Measured properties

When Cu is measured, the vacancy formation energy is 1.3 eV.